Reported measurements

Task: give the experimental result for SbCl3 (I, to phase II, 373 K).
Answer: transition pressure 0.34 GPa

Q: What transition pressure has been measured for YTe (Fm-3m, NaCl type, to CsCl type (coordination 6 to 8))?
A: 14 GPa.

Q: What transition pressure has been measured for Si (Fd-3m, diamond, to metallic beta-Sn structure)?
A: 12 GPa.

Task: give the experimental result for AlN (P63mc, wurtzite, to rocksalt, bulk).
Answer: transition pressure 23 GPa

Q: What transition pressure has been measured for ErPO4 (I41/amd, xenotime, to monazite, onset, hydrostatic)?
A: 17 GPa.

Task: give the experimental result for Sm (R-3m, hR9-Sm type, to hP4-La type, 298 K).
Answer: transition pressure 6 GPa

Task: give the experimental result for Fe2O3 (maghemite, to hematite, irreversible).
Answer: transition pressure 30 GPa

Q: What transition pressure has been measured for CsMnO4 (between modifications I and II, 373 K)?
A: 1.3 GPa.